{"formula": "HfOCl2(H2O)6 (powder, monoclinic, 293 K)", "source": "measured", "unit cell": "a = 24.6 Å, b = 11.7 Å, c = 23.3 Å"}